Laboratory data

## ThO2 (ceramic, hot pressed, bulk density 9.58 g/cm3, gold-coated ends, 303.7 K)
Measured results
thermal conductivity: 0.141 W/(cm K)

## YBa2Cu3O7 (along c, 90 K)
Measured results
thermal conductivity: 0.015 W/(cm K)